By experiment, one obtains for AlCl3 (hexagonal, 298 K) a standard entropy of 110.7 J/(mol K).

By experiment, one obtains for PbTe (cubic, 298 K) a standard entropy of 110 J/(mol K).

Measurements on Bi (298 K) yield a standard entropy of 56 J/(mol K).

By experiment, one obtains for Ca3N2 (hexagonal) a standard entropy of 105 J/(mol K).

Measurements on Ge2Sb2Te5 (layered tetradymite-like, silver-saturated, extrapolated from 455-505 K, 298 K) yield a standard entropy of 378.86 J/(mol K).

By experiment, one obtains for NaVO3 (298 K) a standard entropy of 113.8 J/(mol K).

Measurements on Eu2O3 (cubic, 298.15 K) yield a standard entropy of 140.2 J/(mol K).

By experiment, one obtains for VBr3 (298 K) a standard entropy of 142.4 J/(mol K).

Measurements on Ag3SbS3 (298 K) yield a standard entropy of 309.2 J/(mol K).

By experiment, one obtains for NaAlSi3O8 (low albite, 298 K) a standard entropy of 210.1 J/(mol K).

Measurements on InI3 (monoclinic) yield a standard entropy of 209 J/(mol K).

Measurements on Mo9O26 yield a standard entropy of 694 J/(mol K).

Measurements on K2SnBr6 (298 K) yield a standard entropy of 443.1 J/(mol K).

By experiment, one obtains for P (white (P4), 298.15 K) a standard entropy of 41.07 J/(mol K).

By experiment, one obtains for Rh (298 K) a standard entropy of 32 J/(mol K).

Measurements on BaO (298 K) yield a standard entropy of 70.45 J/(mol K).

By experiment, one obtains for RbClO4 (298.15 K) a standard entropy of 160.6 J/(mol K).

Measurements on Th (α, 298.15 K) yield a standard entropy of 51.8 J/(mol K).

Measurements on S (orthorhombic, 298 K) yield a standard entropy of 31.93 J/(mol K).

Measurements on LiNO3 (298 K) yield a standard entropy of 90 J/(mol K).

Measurements on Al (298 K) yield a standard entropy of 28 J/(mol K).

By experiment, one obtains for Ti2O3 (298.15 K) a standard entropy of 77.2 J/(mol K).

Measurements on Fe3O4 (298 K) yield a standard entropy of 151.46 J/(mol K).

By experiment, one obtains for Si (298.15 K) a standard entropy of 18.83 J/(mol K).

Measurements on HgCl2 (298 K) yield a standard entropy of 140.1 J/(mol K).

By experiment, one obtains for Mg5Al2Si3O10(OH)8 (clinochlore, 298.15 K) a standard entropy of 435.15 J/(mol K).

Measurements on V2O3 (trigonal) yield a standard entropy of 99 J/(mol K).

Measurements on LuCl3 (monoclinic) yield a standard entropy of 146 J/(mol K).

By experiment, one obtains for Sn (grey, 298 K) a standard entropy of 44.14 J/(mol K).

By experiment, one obtains for U4O9 (cubic, 298 K) a standard entropy of 334.1 J/(mol K).

By experiment, one obtains for KBr (298 K) a standard entropy of 95.9 J/(mol K).

Measurements on CaSO4(H2O)2 (selenite) yield a standard entropy of 194.1 J/(mol K).